As measured, Y2O3 is found to have a melting point of 2490 °C.